Values from experiment

| composition | unit cell, measured |
|---|---|
| Ba3Sn2S7 | a = 11.073 Å, b = 6.771 Å, c = 18.703 Å |
| UPtGa (P-62m, Fe2P type, along a) | a = 7.063 Å |
| YbC2 (I4/mmm, CaC2 type) | a = 3.637 Å, c = 6.109 Å |
| Rb0.25MnO2 (2x4 tunnel structure, C2/m setting) | a = 14.191 Å, b = 2.851 Å, c = 24.343 Å |